Laboratory data

## La2Zr2O7 (ceramic, pyrochlore, approximate value, 673 K)
Measured results
thermal conductivity: 1.74 W/(m K)

## Bi2Te2.925Se0.075 (n-type, in the basal plane, 298 K)
Measured results
thermal conductivity: 1.65 W/(m K)

## VC0.79 (293 K)
Measured results
thermal conductivity: 8.79 W/(m K)

## ZrB2 (300 K)
Measured results
thermal conductivity: 57.95 W/(m K)

## BeO (1273 K)
Measured results
thermal conductivity: 30 W/(m K)

## Cu (fcc, 293 K)
Measured results
thermal conductivity: 410 W/(m K)

## BeO (bromellite, in the basal plane)
Measured results
thermal conductivity: 370 W/(m K)

## SiO2 (amorphous, fused silica, 1223 K)
Measured results
thermal conductivity: 2.68 W/(m K)